Bi2Sr2CaCu2O8 (2212, orthorhombic, approximate, oxygen content nominal) by measurement -> unit cell a = 5.4 Å, b = 5.4 Å, c = 30.8 Å
K0.25V2O5 (β-Na0.33V2O5 type) by measurement -> unit cell a = 15.69 Å, b = 3.6 Å, c = 10.14 Å